{"formula": "Fe1.05Te (Fe2 interstitial site, magnetically ordered state, from sextet fit, for Fe, 4.2 K)", "source": "measured", "quadrupole splitting [mm/s]": 0.46}
{"formula": "N2H6FeF5 (powder, for Fe, 400 K)", "source": "measured", "quadrupole splitting [mm/s]": 0.43}
{"formula": "K2OsO2(OH)4 (189Os 69.6 keV transition, given as e2qQ/4 of the 3/2 ground state, for Os)", "source": "measured", "quadrupole splitting [mm/s]": 1.4}
{"formula": "FeBr2(H2O)2 (for Fe, 298 K)", "source": "measured", "quadrupole splitting [mm/s]": 2.5}